composition & method & cohesive energy [kcal/mol] \\
\hline
Ta (Im-3m, bcc, heat of sublimation at 0 K, 0 K) & experiment & 185.5 \\
InAs & experiment & 145 \\
Tl (enthalpy of atomisation at 298 K, 298 K) & experiment & 43.55 \\
P (heat of atomization, 300 K) & experiment & 79.8 \\